Laboratory data

According to lab measurements, FeSiO3 (298 K) has a heat capacity of 89.454 J/(mol K).
According to lab measurements, C (Fd-3m, diamond, 293 K) has a heat capacity of 6.01 J/(mol K).
In the laboratory, SiO2 (amorphous, fused silica, at 273 or 293 K) shows a heat capacity of 45.9 J/(mol K).
According to lab measurements, LiF has a heat capacity of 39 J/(mol K).
According to lab measurements, Li2CO3 (C2/c, monoclinic, 298 K) has a heat capacity of 97.4 J/(mol K).
According to lab measurements, Li (Im-3m, bcc, 293 K) has a heat capacity of 22.94 J/(mol K).
According to lab measurements, BaCl2(H2O)2 (powder, 273 to 293 K) has a heat capacity of 154.1 J/(mol K).
In the laboratory, Li (291 K) shows a heat capacity of 23 J/(mol K).
In the laboratory, NaCl (approximate, constant pressure) shows a heat capacity of 51.4 J/(mol K).
According to lab measurements, U (Cmcm, α, 298 K) has a heat capacity of 27.47 J/(mol K).
According to lab measurements, Te(OH)6 (298 K) has a heat capacity of 197 J/(mol K).
In the laboratory, TlNO3 (298 K) shows a heat capacity of 99.37 J/(mol K).
According to lab measurements, CsF (298 K) has a heat capacity of 51.1 J/(mol K).
In the laboratory, Pd (293 K) shows a heat capacity of 24.9 J/(mol K).
In the laboratory, ZrCl3 (298 K) shows a heat capacity of 96.2 J/(mol K).
In the laboratory, Mg shows a heat capacity of 25.42 J/(mol K).